Values from experiment

composition	unit cell (measured)
Cd(OH)Cl (P63mc, E0_3 type)	a = 3.67 Å, c = 10.29 Å
Fe0.32NbS2 (P6322)	a = 5.76 Å, c = 12.13 Å
Sr(Sr0.5Re0.5)O3 (tetragonal perovskite)	a = 8.41 Å, c = 8.13 Å
La(CO3)(OH) (hydroxylbastnäsite)	a = 21.89 Å, b = 12.64 Å, c = 10.05 Å
NH4BPO4F (cubic)	a = 7.59 Å
NdMgAl11O19 (P63/mmc, powder, magnetoplumbite)	a = 5.58 Å, c = 21.88 Å
CrSb (hexagonal)	a = 4.14 Å, c = 5.51 Å
La(OH)2Cl (1s monoclinic)	b = 3.97 Å
TcAl12 (body-centred cubic)	a = 7.53 Å
HgBa2CuO4 (tetragonal, 1201)	a = 3.86 Å, c = 9.5 Å
Ti3Hg (Pm-3m, δ, AuCu3 (L1_2) type)	a = 4.17 Å
Y3Co0.40Fe4.20Si0.40O12 (Ia-3d, garnet)	a = 12.35 Å
Pb2Cl2CO3 (phosgenite type)	a = 8.15 Å, c = 8.85 Å
Na2PdO3 (hexagonal, α-NaFeO2 type)	a = 3.15 Å, c = 15.76 Å
Cu15Si4 (ε, cI76)	a = 9.71 Å
Ca5H2Si6O18(H2O)6 (plombierite)	a = 11.24 Å, b = 28 Å, c = 7.3 Å